Reported measurements

compound, source, Vickers hardness [kgf/mm²]
"Mo2C (P63/mmc, β, Fe2N type)", measured, 1499
Nb3B2, measured, 2290
"Ta (polycrystal, 99.95% pure, recrystallized sheet)", measured, 90
"CuO (tenorite, natural mineral, 100 g load)", measured, 236
WC (HV10), measured, 1800
"MoSi2 (tetragonal, HV 0.1)", measured, 1290
"Pd11As2Te2 (Fd-3m, törnroosite, 25 g load, natural mineral, minor Sn, Sb, Pt)", measured, 519
"Al0.65Ti0.35N (film, 50 g load, arc-evaporated coating on cemented carbide, 298 K)", measured, 3170
W2B5 (VHN50), measured, 2660
"Si3N4 (ceramic, hot pressed, approximate)", measured, 1600
"Al0.4754Ti0.2033Cr0.3213N (film, fcc solid solution, arc ion plated film, droplet-free area)", measured, 2730
"SiC (ceramic, β, cubic)", measured, 3340
"CaF2 (Fm-3m, fluorite)", measured, 189
Er (298 K), measured, 120
"Al2O3 (artificial alumina, 99.98% pure)", measured, 1650
"MoS2 (molybdenite, natural mineral, mean, perpendicular to cleavage)", measured, 17